composition, source, Debye temperature [K]
"Pd (from heat capacity near T = half theta, calorimetric)", lab-measured, 275
Mo0.5Tc0.5 (bcc), lab-measured, 300